For ScAlAu₂, the band gap is zero. Scandium sesquioxide (Sc₂O₃)'s band gap is about 6.0 eV.